composition	heat of fusion (measured) [kJ/mol]
SnI4	19